Laboratory data

As measured, GdFeO3 (orthorhombic perovskite, GdFeO3 type, nonstandard setting, c longest) is found to have a unit cell of a = 5.349 Å, b = 5.609 Å, c = 7.669 Å.

Tb (P63/mmc, α (hcp), 293 K) was studied experimentally, and its unit cell equals a = 3.601 Å, c = 5.693 Å.

Mn3B(PO4)(OH)6 (seamanite) was studied experimentally, and its unit cell equals a = 7.811 Å.

Pt (291 K) was studied experimentally, and its unit cell equals a = 3.924 Å.

As measured, (CrCl)LaNb2O7 (powder, tetragonal, 298 K) is found to have a unit cell of a = 3.899 Å, c = 11.97 Å.

As measured, Ti39Mn50V5Zr6 (P63/mmc, C14 Laves) is found to have a unit cell of a = 4.94 Å, c = 8.07 Å.

CsAgFeF6 (CsAgFeF6 type) was studied experimentally, and its unit cell equals a = 7.338 Å, b = 7.564 Å, c = 10.554 Å.

As measured, Al(OH)3 (hydrargillite (gibbsite)) is found to have a unit cell of a = 8.62 Å, b = 5.06 Å, c = 9.7 Å.